Ga2.5As1.5Se1.5 is known to have a forbidden gap of about 1.6 eV.

Ni3Ga is a metal (Eg = 0 eV).